The gap is 0 eV for KMo6S8 and 2.43 eV for Tm2S3.